Researchers measured Cr3C2 (293 to 1273 K) and found that its linear thermal expansion coefficient is 10 10⁻⁶/K.
Researchers measured W (2000 K) and found that its linear thermal expansion coefficient is 6.4 10⁻⁶/K.
Researchers measured NiAl (873 K) and found that its linear thermal expansion coefficient is 13.2 10⁻⁶/K.
When Mn (α, 100 K) is measured, the linear thermal expansion coefficient is 9.602 10⁻⁶/K.